Experimental results

- Ag16Sb2S11 (polybasite): density (measured) 6 g/cm³
- KMnO4 (printed as specific gravity): density (measured) 2.7032 g/cm³
- Ba3(VO4)2: density (measured) 5.14 g/cm³
- PbBi2S4 (galenobismutite, orthorhombic): density (measured) 7.04 g/cm³
- CaB2O4(H2O)4 (frolovite): density (measured) 2.14 g/cm³
- Rb2S5: density (measured) 2.61 g/cm³
- Rh2S3 (Pbcn, orthorhombic): density (measured) 6.4 g/cm³
- Mn2SiO3(OH)2(H2O) (nchwaningite): density (measured) 3.2 g/cm³